{"formula": "Co0.5Ni0.5O1.71 (powder, average over Co and Ni, metastable, 150 to 320 K)", "source": "experimental", "effective paramagnetic moment [μB]": 1.1}
{"formula": "Ce(Ni0.935Pd0.065)2Ge2 (tetragonal, Curie-Weiss fit, for Ce, 150 to 300 K)", "source": "experimental", "effective paramagnetic moment [μB]": 2.84}
{"formula": "CrCl3(H2O)6 (for Cr)", "source": "experimental", "effective paramagnetic moment [μB]": 4.08}
{"formula": "UPd2Al3 (polycrystal, from high-temperature susceptibility, for U)", "source": "experimental", "effective paramagnetic moment [μB]": 3.4}
{"formula": "MnAu3 (orthorhombic, approximate, fit above 150 K, for Mn)", "source": "experimental", "effective paramagnetic moment [μB]": 4.2}
{"formula": "NdMg3 (Fm-3m, BiF3 type, Curie-Weiss fit above 200 K, for Nd, along [100])", "source": "experimental", "effective paramagnetic moment [μB]": 3.62}
{"formula": "RhNiMnSn (Fm-3m, L2_1 Heusler, for Mn)", "source": "experimental", "effective paramagnetic moment [μB]": 4.9}
{"formula": "NpPt3 (P63/mmc, TiNi3 type, for Np)", "source": "experimental", "effective paramagnetic moment [μB]": 2.95}
{"formula": "Mn(NH4)2(SO4)2(H2O)6 (from Curie constant, for Mn)", "source": "experimental", "effective paramagnetic moment [μB]": 5.87}
{"formula": "Ag5Cr3F14 (powder, for Cr)", "source": "experimental", "effective paramagnetic moment [μB]": 3.81}
{"formula": "MnSnO3 (R-3c, powder, corundum, high-pressure phase, fit above 50 K, for Mn)", "source": "experimental", "effective paramagnetic moment [μB]": 5.75}
{"formula": "FeS (NiAs type, high-temperature Curie-Weiss fit, for Fe)", "source": "experimental", "effective paramagnetic moment [μB]": 5.25}
{"formula": "CeCd3 (Fm-3m, BiLi3 type, for Ce)", "source": "experimental", "effective paramagnetic moment [μB]": 2.44}
{"formula": "CrCl2(H2O)4 (for Cr, 206.1 K)", "source": "experimental", "effective paramagnetic moment [μB]": 4.94}
{"formula": "Cs2CoCl4 (for Co, 80 K)", "source": "experimental", "effective paramagnetic moment [μB]": 4.48}
{"formula": "Dy2(SO4)3(H2O)8 (from room-temperature susceptibility, Curie law without Weiss constant, for Dy, 298 K)", "source": "experimental", "effective paramagnetic moment [μB]": 10.6}